Experiments find that AgCl (chlorargyrite) has a density of 5.55 g/cm³. Experiments find that Al7N5O3 (21R, calculated from lattice parameters) has a density of 3.316 g/cm³. Experiments find that NiAs (nickeline, specific gravity of natural mineral) has a density of 7.8 g/cm³. Experiment gives Ge2Sb2Te5 (film, fcc, nanocrystalline, ALD-grown at 130 C) a density of 6.2 g/cm³.